Na4XeO6 (298 K) by measurement -> formation enthalpy -836 kJ/mol
NiCl2 (298 K) by measurement -> formation enthalpy -306 kJ/mol
TiB2 (298 K) by measurement -> formation enthalpy -324 kJ/mol
MnAl2O4 (cubic, 298 K) by measurement -> formation enthalpy -2100 kJ/mol
MnSO4(H2O) (monoclinic, 298 K) by measurement -> formation enthalpy -1380 kJ/mol
Al2Te3 (298 K) by measurement -> formation enthalpy -319 kJ/mol
PdS (tetragonal, 298 K) by measurement -> formation enthalpy -71 kJ/mol
NaAlSi2O6 (jadeite, 298.15 K) by measurement -> formation enthalpy -3030 kJ/mol
AmCO3OH(H2O)0.5 (298.15 K) by measurement -> formation enthalpy -1680 kJ/mol
AlCu2 (γ) by measurement -> formation enthalpy -69 kJ/mol
UO2Cl2 (powder, 298.15 K) by measurement -> formation enthalpy -1240 kJ/mol
BeAl2O4 (orthorhombic, 298 K) by measurement -> formation enthalpy -2300 kJ/mol
HgO (298 K) by measurement -> formation enthalpy -91 kJ/mol
MgAl2O4 (Fd-3m, spinel, about 15% inversion, 298.15 K) by measurement -> formation enthalpy -2300 kJ/mol
AlFe (298 K) by measurement -> formation enthalpy -51 kJ/mol
Sn (grey, 298 K) by measurement -> formation enthalpy -2.1 kJ/mol
ZrSi2 (orthorhombic) by measurement -> formation enthalpy -151 kJ/mol
Al2O3 (298 K) by measurement -> formation enthalpy -1680 kJ/mol
KBF4 (orthorhombic) by measurement -> formation enthalpy -1890 kJ/mol
Ca4Al2(SO4)(OH)12(H2O)6 (AFm, 298 K) by measurement -> formation enthalpy -8760 kJ/mol
CuBr (298 K) by measurement -> formation enthalpy -105 kJ/mol
Sc2O3 (cubic, 298 K) by measurement -> formation enthalpy -1910 kJ/mol
MgBr2 by measurement -> formation enthalpy -509 kJ/mol
TlBr (298.15 K) by measurement -> formation enthalpy -173 kJ/mol